The band-gap energy is 1.54 eV for Fe2SiS4, 2.4 eV for SiSe2, 0 eV for RhSi3Th and 0 eV for LaRhSi2.